Experimental results

- CrSBr (FeOCl type, bulk, A-type): magnetic order (lab-measured) antiferromagnetic
- Fe2O3 (R-3c, α (hematite, corundum type), below about -23 C; weakly ferromagnetic by canting above): magnetic order (lab-measured) antiferromagnetic
- BiFeO3 (bulk, canted two-sublattice with 62 nm spiral): magnetic order (lab-measured) antiferromagnetic
- LiCrGe2O6 (monoclinic pyroxene): magnetic order (lab-measured) antiferromagnetic
- La2CuO4 (K2NiF4 type, orthorhombic, stoichiometric, insulating): magnetic order (lab-measured) antiferromagnetic
- TbBi (Fm-3m): magnetic order (lab-measured) antiferromagnetic
- GdSn3: magnetic order (lab-measured) antiferromagnetic
- Mn3O4 (distorted spinel): magnetic order (lab-measured) ferrimagnetic
- GdCuAl (Fe2P type): magnetic order (lab-measured) ferromagnetic
- DyFeO3 (Pnma, orthorhombic distorted perovskite, low temperature; weak ferromagnet above reorientation): magnetic order (lab-measured) antiferromagnetic
- FePd (P4/mmm, film, L1_0): magnetic order (lab-measured) ferromagnetic
- NiFe2O4 (cubic ferrite): magnetic order (lab-measured) ferrimagnetic
- (NH4)2FeCl5(H2O) (Pnma): magnetic order (lab-measured) antiferromagnetic
- La0.45Sr0.55MnO3 (polycrystal, metallic): magnetic order (lab-measured) antiferromagnetic
- DyCoO3 (Pnma, GdFeO3 type, canted): magnetic order (lab-measured) antiferromagnetic
- NpAl3 (Pm-3m, AuCu3 type): magnetic order (lab-measured) ferromagnetic
- LaCo0.2Mn0.8O3 (perovskite): magnetic order (lab-measured) ferromagnetic
- URh2Si2 (collinear, moments along c): magnetic order (lab-measured) antiferromagnetic
- Sm2CuO4: magnetic order (lab-measured) antiferromagnetic
- Fe (Fm-3m, film, fcc, epitaxial on Cu(100)): magnetic order (lab-measured) antiferromagnetic
- Mn0.33NbS2 (P6322, 4.2 K): magnetic order (lab-measured) ferromagnetic
- Ir22Mn78 (fct): magnetic order (lab-measured) antiferromagnetic
- Pr4Pt9Al13 (polycrystal): magnetic order (lab-measured) antiferromagnetic
- Gd5Ge2Si2 (Pnma, orthorhombic oP36): magnetic order (lab-measured) ferromagnetic